Measured properties

formula & method & reflectance [%] \\
\hline
Cu2Pd3Se4 (P21/c, at 470 nm, jagueite, R1, in air) & experiment & 41 \\
Sb2S3 (at 625 nm, stibnite, mean over grains, unpolarised, in air) & experiment & 35 \\
TiO2 (I41/amd, at 546 nm, anatase, R2, lower-reflectance polarisation) & experiment & 19 \\
Al (film, at 1500 nm, freshly evaporated) & experiment & 97 \\
Cu5Se4 (at 580 nm, athabascaite, R1, minimum for polarised light) & experiment & 17 \\
Mo (at 10000 nm, polished, 294 K) & experiment & 96 \\
Cu2FeSn3S8 (I41/a, at 640 nm, rhodostannite, R2, polished section of natural mineral) & experiment & 31 \\
TiO2 (at 589 nm, rutile, minimum over orientations, anisotropic) & experiment & 20 \\